Measured properties

compound & method & grain-boundary energy [J/m²] \\
\hline
Cu (general grain boundaries, approximate value) & experiment & 0.65 \\
Al (fcc, twin boundary on (111)) & experiment & 0.075 \\